Ar (fcc) by measurement -> Grüneisen parameter 2.83
CaCO3 (R-3c, calcite, 298 K) by measurement -> Grüneisen parameter 0.51
Rb (bcc) by measurement -> Grüneisen parameter 1.48
V (derived from tabulated expansion, bulk modulus, density and specific heat) by measurement -> Grüneisen parameter 1.324
Al (thermodynamic, from expansion, bulk modulus and specific heat data) by measurement -> Grüneisen parameter 2.18
Mg2SiO4 by measurement -> Grüneisen parameter 1.18
Mg2SiO4 (Fd-3m, ringwoodite, 300 K) by measurement -> Grüneisen parameter 1.25
Na (heat capacity taken from Debye model, 298 K) by measurement -> Grüneisen parameter 1.49
Mn2SiO4 (Pnma, olivine, thermodynamic, from Hill average bulk modulus, 298 K) by measurement -> Grüneisen parameter 1.059
Mg2SiO4 (forsterite (olivine)) by measurement -> Grüneisen parameter 1.29
Tl (hexagonal) by measurement -> Grüneisen parameter 2.36
EuF2 (Fm-3m, CaF2 structure, thermodynamic) by measurement -> Grüneisen parameter 1.17
Na (derived from expansion, compressibility and heat capacity) by measurement -> Grüneisen parameter 1.25
YBa2Cu3O7 (ceramic, sintered samples, oxygen content near 7, 20 to 300 K) by measurement -> Grüneisen parameter 1.6
Sb (thermodynamic) by measurement -> Grüneisen parameter 1.18
NaCl (from measured bulk modulus, expansion and heat capacity, 596 K) by measurement -> Grüneisen parameter 1.655
LiBr by measurement -> Grüneisen parameter 1.94
Zr by measurement -> Grüneisen parameter 0.771
Ni by measurement -> Grüneisen parameter 1.6
Bi4(GeO4)3 (298 K) by measurement -> Grüneisen parameter 1.18
Be by measurement -> Grüneisen parameter 1.18
MgAl2O4 (Fd-3m, spinel) by measurement -> Grüneisen parameter 1.4
Li by measurement -> Grüneisen parameter 0.81
BaO (Fm-3m, rock salt, 298 K) by measurement -> Grüneisen parameter 1.631
KI (polycrystal, lattice part, low-temperature limit) by measurement -> Grüneisen parameter 0.28
KBr (Fm-3m, NaCl structure, 298 K) by measurement -> Grüneisen parameter 1.46
Au by measurement -> Grüneisen parameter 3
MgF2 (P42/mnm, rutile, using Hill average bulk modulus, 298 K) by measurement -> Grüneisen parameter 1.207
MnO (Fm-3m, rock salt, 303 K) by measurement -> Grüneisen parameter 1.611
Al2SiO5 (Pnma, sillimanite, 298 K) by measurement -> Grüneisen parameter 0.771
BeO (bromellite, 298 K) by measurement -> Grüneisen parameter 1.27
Kr (solid, free-standing crystal, 60 K) by measurement -> Grüneisen parameter 2.84